Measured properties

GaP (F-43m, zinc blende) by measurement -> density 4.138 g/cm³
Li2SrSiS4 (tetragonal) by measurement -> density 2.661 g/cm³
Rb2Mn3S4 (Ibam, orthorhombic, Cs2Mn3S4 type) by measurement -> density 3.37 g/cm³
Ce2O3 (hexagonal, 298 K) by measurement -> density 6.86 g/cm³
ZnWO4 (monoclinic) by measurement -> density 7.8 g/cm³
UO3 (α, hexagonal) by measurement -> density 8.3 g/cm³
Ba4OCl6 (P63mc, X-ray density) by measurement -> density 4.01 g/cm³
Mo2B5 (rhombohedral-hexagonal, theoretical density) by measurement -> density 7.48 g/cm³